| composition | reflectance [%], measured |
|---|---|
| CuAu (P4/mmm, at 405 nm, tetraauricupride) | 44.6 |
| AuAgTe4 (P2/c, at 640 nm, sylvanite, R1, lower-reflectance polarisation, polished section) | 52 |
| Pb9Sb8S21 (C2/c, at 640 nm, R1 polarisation) | 33.4 |
| Rh (at 2000 nm, polished, near-normal incidence) | 91 |
| MgZn2 (at 620 nm) | 78 |
| Bi2S3 (at 600 nm, bismuthinite, minimum) | 37 |
| Al (film, at 2000 nm) | 97.2 |
| HgSe (F-43m, at 640 nm, tiemannite) | 28.3 |
| Au (at 1064 nm, polished surface) | 98 |
| Pd (film, at 616 nm) | 72.3 |
| PbBi2S4 (Pnma, at 640 nm, galenobismutite, R1, polished section) | 44.4 |
| Cu9S5 (at 650 nm, digenite) | 18.3 |